Band gap
- K₂EuGeSe₅: 1.84 eV
- Kr: 11.61 eV